Researchers measured GaP (film, at 700 nm) and found that its refractive index is 3.24.